Measured properties

formula	formation enthalpy (measured) [kcal/mol]
NH4CNS (298 K)	-18.8
MgCO3 (298 K)	-261.7
KHCO3	-233.3
Zr2Si (298 K)	-50